SiO1.72N0.285 (amorphous, film) | measured | refractive index 1.55